Values from experiment

composition & method & refractive index \\
\hline
PbSe (n_infinity, electronic long-wavelength limit) & experiment & 4.7 \\
CaSiO3 (at 589 nm, wollastonite, natural near-ideal sample, greatest principal value) & experiment & 1.6 \\
CaMgSi1.83Ti0.17O6 (at 589 nm, diopside, 10 wt% CaMgTi2O6 in diopside, least principal value) & experiment & 1.7 \\
K2TaCl6 & experiment & 1.8 \\